Values from experiment

[measured] Mg3Al2Si3O12 (garnet, 298 K): density = 3.561 g/cm³
[measured] Nb3Cl8 (P-3m1, hexagonal): density = 3.87 g/cm³
[measured] CsTlF4 (Pca21): density = 5.86 g/cm³
[measured] K3Fe(CN)6 (monoclinic): density = 1.84 g/cm³